Measured properties

By experiment, one obtains for GaP (F-43m, cubic ZnS structure) an elastic constant C11 of 141.2 GPa.